Measured properties

USb2 (10 K) | lab-measured | magnetic order antiferromagnetic
CePt2Sn2 (polycrystal, monoclinically distorted tetragonal) | lab-measured | magnetic order antiferromagnetic
Co0.08Cu0.92 (metastable solid solution) | lab-measured | magnetic order ferromagnetic
Mn3Ge2 (ferromagnetic between 164 and 283 K) | lab-measured | magnetic order antiferromagnetic
La2NiMnO6 (double perovskite, B-site ordered) | lab-measured | magnetic order ferromagnetic
KMnAs (P4/nmm, powder) | lab-measured | magnetic order antiferromagnetic
Pd75Fe5Si20 (amorphous, splat cooled) | lab-measured | magnetic order ferromagnetic
CoF3 (rhombohedral) | lab-measured | magnetic order antiferromagnetic
EuTiO3 (G-type, insulating) | lab-measured | magnetic order antiferromagnetic
Tb5Si3Ge | lab-measured | magnetic order ferromagnetic
SmNiO3 (perovskite, E-type) | lab-measured | magnetic order antiferromagnetic
Ca3Fe2Si3O12 (andradite, possibly canted) | lab-measured | magnetic order antiferromagnetic
Ca0.83CuO2 (long-range 3D order below 10 K) | lab-measured | magnetic order antiferromagnetic
UAgCu4 | lab-measured | magnetic order antiferromagnetic
BiFeO3 (R3c, rhombohedrally distorted perovskite, G-type, canting permitted) | lab-measured | magnetic order antiferromagnetic
NiTiO3 (R-3, ilmenite, A-type) | lab-measured | magnetic order antiferromagnetic